Values from experiment

Yb (Im-3m, bcc, high-temperature phase, above the fcc-bcc transition) | lab-measured | unit cell a = 4.44 Å
CaTiSiO5 (sphene) | lab-measured | unit cell a = 6.56 Å, b = 8.71 Å, c = 7.45 Å
K0.5MnO2 | lab-measured | unit cell a = 2.88 Å, c = 19.07 Å
Cu7S5 (anilite) | lab-measured | unit cell a = 7.89 Å, b = 7.84 Å, c = 11.01 Å
CsZnPO4 (form III, 298 K) | lab-measured | unit cell a = 18.33 Å, b = 5.45 Å, c = 9.25 Å
Na2CoP2O7 (triclinic) | lab-measured | unit cell a = 9.735 Å, b = 10.94 Å, c = 12.289 Å
Pd2V (orthorhombic) | lab-measured | unit cell a = 2.75 Å, b = 8.25 Å, c = 3.751 Å
CdSiP2 (I-42d, tetragonal) | lab-measured | unit cell a = 5.678 Å, c = 10.423 Å
KIO4 (I41/a, tetragonal) | lab-measured | unit cell a = 5.75 Å, c = 12.63 Å
Cu2Pb7(SO4)4(SiO4)2(OH)2 (wherryite) | lab-measured | unit cell a = 20.789 Å
KGaSnSe4 (β, monoclinic, composition K0.996Ga1.038Sn0.963Se4) | lab-measured | unit cell a = 7.49 Å, b = 12.578 Å, c = 18.306 Å
CsRh(SO4)2(H2O)12 (Pa-3, cubic H4_13) | lab-measured | unit cell a = 12.3 Å
PbSnS2 (orthorhombic) | lab-measured | unit cell a = 4.082 Å, b = 4.27 Å, c = 11.417 Å
NaPrS2 (Fm-3m, NaCl type, cations statistically distributed) | lab-measured | unit cell a = 5.777 Å
LiCo0.5Mn1.5O4 (spinel) | lab-measured | unit cell a = 8.16 Å
Pd0.9Rh0.1H0.76 (powder, β, fcc metal lattice, deuteride (H is deuterium), H content estimated from pressure-composition curve, 298 K) | lab-measured | unit cell a = 4.049 Å
Ge (Fd-3m, diamond, table headed low temperature) | lab-measured | unit cell a = 5.658 Å
ZrB2 (P6/mmm, C32, B-rich) | lab-measured | unit cell a = 3.171 Å, c = 3.535 Å
SbTeI (PbCl2 type) | lab-measured | unit cell a = 10.8 Å, b = 9.18 Å, c = 4.23 Å
Pu2Ge3 (P6/mmm, pseudo-AlB2 type) | lab-measured | unit cell a = 3.975 Å, c = 4.198 Å
Sc2Se3 (powder, pseudo-cubic subcell) | lab-measured | unit cell a = 5.42 Å
NdSe (Fm-3m, NaCl type) | lab-measured | unit cell a = 5.879 Å
Tm3F(Si3O10) (fluorthalenite type) | lab-measured | unit cell a = 7.25 Å, b = 11.024 Å, c = 10.326 Å
Sn2OF2 (A112/m setting, unique axis c, gamma 97.9 deg) | lab-measured | unit cell a = 5.07 Å, b = 9.3 Å, c = 8.08 Å